Reported measurements

[measured] KCl (298 K): elastic constant C44 = 6.27 GPa